composition, source, saturation magnetisation [T]
"Y3Fe5O12 (Ia-3d, garnet, 298 K)", experimental, 0.18
"Fe0.1Zn0.9O (film, 28 nm thick, inkjet printed, 298 K)", experimental, 0.026
"Li0.43Zn0.27Ti0.13Bi0.03Fe2.14O4 (ceramic, spinel, approximate, V2O5-doped, sintered at 900 C)", experimental, 0.41
"Ni0.77Fe0.23 (nominal 78Ni22Fe, taken as weight percent)", experimental, 1.1
"Co (Fm-3m, film, fcc, 298 K)", experimental, 1.8
"Gd1.42Y1.53Pb0.05Fe4.03Mn0.28Ga0.68O12 (film, (110) epitaxial garnet film)", experimental, 0.014
"NdFeO3 (weak ferromagnetism of canted antiferromagnet, along easy axis, along c, 298 K)", experimental, 0.0062
Fe0.66Co0.34 (35 wt% Co), experimental, 2.4
"Ni (extrapolated to 0 K, 0 K)", experimental, 0.63
"Fe2O3 (γ, maghemite, 298 K)", experimental, 0.48
"SmFeO3 (orthoferrite, weak net moment)", experimental, 0.0084
"Mg0.795Mn0.382Fe1.825O4 (ceramic, 8% porosity, 300 K)", experimental, 0.23
"GdCo4 (amorphous, film, annealed in magnetic field)", experimental, 0.08
SmFe10V2, experimental, 1.1
"Eu2ErFe4.3Ga0.7O12 (film, on gadolinium gallium garnet substrate)", experimental, 0.017
"EuO (extrapolated to 0 K, 0 K)", experimental, 2.4